Measured properties

In the laboratory, Bi (film) shows a resistivity of 351 μΩ cm.
According to lab measurements, Pd (conductivity, 99.99% purity) has a resistivity of 10.8 μΩ cm.
In the laboratory, Al (wire sample) shows a resistivity of 2.88 μΩ cm.
In the laboratory, Po (residual resistivity subtracted, 295 K) shows a resistivity of 46 μΩ cm.
According to lab measurements, Au0.8294Pd0.1706 (350 K) has a resistivity of 8.56 μΩ cm.
According to lab measurements, Ir (298 K) has a resistivity of 5.26 μΩ cm.
According to lab measurements, Pb (electrical conductivity, 473 K) has a resistivity of 36.28 μΩ cm.
In the laboratory, Ag (fcc) shows a resistivity of 1.55 μΩ cm.
According to lab measurements, TiSi2 (bulk cast sputtering target) has a resistivity of 16.9 μΩ cm.
In the laboratory, Al67.7Pd23.2Re9.1 (icosahedral quasicrystal, 298 K) shows a resistivity of 11100 μΩ cm.
According to lab measurements, Al0.994Cu0.006 (polycrystal, solid solution, quenched from 500 C solution treatment, 293 K) has a resistivity of 3.17 μΩ cm.
In the laboratory, Ni (purity above 99.5%, annealed 850-950 C, air cooled) shows a resistivity of 7 μΩ cm.
According to lab measurements, V (polycrystal, 78.2 K) has a resistivity of 2.6 μΩ cm.
In the laboratory, TaS2 (2H, in the basal plane, 300 K) shows a resistivity of 150 μΩ cm.
In the laboratory, Ca70Al29.2Au0.8 (amorphous, metallic glass) shows a resistivity of 290 μΩ cm.
In the laboratory, Na (293 K) shows a resistivity of 4.77 μΩ cm.